Reported measurements

formula	effective paramagnetic moment (measured) [μB]
GdNi (Curie-Weiss, paramagnetic state, for Gd)	8.1
MnTiO3 (R-3, trigonal, for Mn)	5.93
Al65Cu20Fe15 (amorphous, film, all moment assigned to Fe, for Fe)	0.45
Ho0.6Gd0.4Al2 (average over both rare earths)	9.62
Cr2O3 (for Cr, 530 to 1270 K)	3.84
GdNi2B2C (for Gd, along c)	8.12
Ce (Fm-3m, γ, for Ce, 298 K)	2.52
K2VCl6 (for V, 77 K)	1.42
UCu5 (F-43m, AuBe5 type, for U)	3.5
Dy (for Dy)	10.67
NpAs (for Np)	3
La1.85Sr0.15Cu0.875Ni0.125O4 (tetragonal, fit 20-300 K with temperature-independent term, for Ni)	1.14
EuS (Fm-3m, rock salt, for Eu)	8
K2TcI6 (body-centered orthorhombic, solid state, with Weiss constant, for Tc)	4.2
Pr2(SO4)3 (fit at about 290-521 K, below jump in inverse susceptibility, for Pr)	3.58
Gd2(SO4)3 (for Gd)	7.91